Values from experiment

Q: What core-level binding energy has been measured for AuAl2 (N7 (4f7/2) level, relative to Rh M5 at 306.6 eV, for Au)?
A: 84.5 eV.

Q: What core-level binding energy has been measured for Gd (3d3/2, for Gd)?
A: 1218 eV.

Q: What core-level binding energy has been measured for Cr (L1, for Cr)?
A: 695 eV.

Q: What core-level binding energy has been measured for WO3 (4f7/2, for W)?
A: 35.3 eV.

Q: What core-level binding energy has been measured for KHSO4 (S 2p, C 1s reference 285 eV, for S)?
A: 169.8 eV.

Q: What core-level binding energy has been measured for MgO (2p, for Mg)?
A: 50.4 eV.

Task: give the experimental result for W (O3, for W).
Answer: core-level binding energy 37 eV

Q: What core-level binding energy has been measured for Pt (5s, for Pt)?
A: 102 eV.

Q: What core-level binding energy has been measured for Se (3d5/2, relative to valence band top, for Se)?
A: 54.64 eV.

Q: What core-level binding energy has been measured for K2SeO4 (3p3/2, for Se)?
A: 165.9 eV.

Task: give the experimental result for LaTi0.8Cu0.2O3 (perovskite, Ti 2p3/2, spent catalyst after H2 reduction and CO hydrogenation, for Ti).
Answer: core-level binding energy 457.3 eV

Task: give the experimental result for KI (3s, for I).
Answer: core-level binding energy 1071 eV

Task: give the experimental result for NaNO3 (1s, for N).
Answer: core-level binding energy 407.4 eV

Task: give the experimental result for CuO (Cu 2p3/2, for Cu).
Answer: core-level binding energy 933.6 eV

Q: What core-level binding energy has been measured for Na2TiF6 (2p3/2, for Ti)?
A: 462.6 eV.

Q: What core-level binding energy has been measured for Pd (3s, for Pd)?
A: 670 eV.

Task: give the experimental result for K2OsO2(OH)4 (4f7/2, for Os).
Answer: core-level binding energy 55.7 eV

Task: give the experimental result for NiF2 (2p3/2 main peak, for Ni).
Answer: core-level binding energy 857.2 eV

Task: give the experimental result for FeO (O 1s, average of database entries, for O).
Answer: core-level binding energy 530 eV

Q: What core-level binding energy has been measured for Zr (2p1/2, for Zr)?
A: 2305.7 eV.

Task: give the experimental result for BaTiO3 (powder, perovskite, 2p3/2, calcined in air at 700 C, for Ti, 298 K).
Answer: core-level binding energy 457.8 eV

Task: give the experimental result for SiO2 (film, Si 2p, oxide layer grown on SiBN fibre at 1300 C in air, for Si).
Answer: core-level binding energy 104 eV

Task: give the experimental result for Tb (4d5/2, for Tb).
Answer: core-level binding energy 148 eV

Task: give the experimental result for K (2p3/2 (L III), for K).
Answer: core-level binding energy 294.6 eV

Q: What core-level binding energy has been measured for SiO2 (amorphous, film, 2p, slightly oxygen-deficient APCVD film, referenced to C 1s at 284.8 eV, for Si)?
A: 104 eV.

Task: give the experimental result for PdCl2 (Pd 3d3/2, C 1s reference 285.0 eV, for Pd).
Answer: core-level binding energy 343.6 eV

Task: give the experimental result for AlF3 (powder, β, F 1s, main species, referenced to Au 4f7/2 at 84 eV, for F).
Answer: core-level binding energy 688.2 eV

Task: give the experimental result for SnO (film, 3d5/2, air-formed oxide on Sn film, fitted sub-peak, for Sn).
Answer: core-level binding energy 486.4 eV

Q: What core-level binding energy has been measured for NbO (film, 3d5/2, in mixed niobium oxide film, for Nb)?
A: 203.8 eV.

Q: What core-level binding energy has been measured for K2TaF7 (4f, ionization energy from vacuum level, lower-energy peak, for Ta)?
A: 35.7 eV.

Task: give the experimental result for BaO (powder, 3d5/2, for Ba).
Answer: core-level binding energy 779.3 eV

Task: give the experimental result for Rb (3p3/2, for Rb).
Answer: core-level binding energy 239.1 eV